{"formula": "NaCa2Al5Si5O20(H2O)6 (Pnna, thomsonite, mean over tetrahedron, Si2 site, for Si-O)", "source": "experimental", "bond length [Å]": 1.626}
{"formula": "CdSb (for Cd-Cd)", "source": "experimental", "bond length [Å]": 2.99}
{"formula": "LaCl3(H2O)7 (longer of two bridging La-Cl distances, for La-Cl)", "source": "experimental", "bond length [Å]": 2.958}
{"formula": "Ba(HSO4)2(H2SO4)3 (mean S-O (not S-OH) in H2SO4 groups, for S-O)", "source": "experimental", "bond length [Å]": 1.434}
{"formula": "CaAl2Si2O8 (P63/mcm, hexagonal, for Ca-O)", "source": "experimental", "bond length [Å]": 2.39}
{"formula": "Si2N2O (for Si-O)", "source": "experimental", "bond length [Å]": 1.623}
{"formula": "KNO3 (II, uncorrected for thermal motion, for N-O, 298 K)", "source": "experimental", "bond length [Å]": 1.241}
{"formula": "CuI (tetrahedral structure, zinc blende or wurtzite, for Cu-I)", "source": "experimental", "bond length [Å]": 2.62}
{"formula": "ThNi2Si2 (I4/mmm, ThCr2Si2 type, for Si-Si)", "source": "experimental", "bond length [Å]": 2.56}
{"formula": "K2CuCl4(H2O)2 (2 short Cu-Cl bonds, for Cu-Cl)", "source": "experimental", "bond length [Å]": 2.29}
{"formula": "CuSiF6(H2O)4 (P21/c, for Si-F)", "source": "experimental", "bond length [Å]": 1.69}
{"formula": "CaGeO3 (garnet, average, 6-coordinated Ge, for Ge-O)", "source": "experimental", "bond length [Å]": 1.92}